Reported measurements

In (298 K) by measurement -> density 7290 kg/m³
Bi12GeO20 (cubic 23) by measurement -> density 9200 kg/m³